indium(III) fluoride
Gap: 8.2 eV

zinc hydroxide fluoride
Gap: 3.6 eV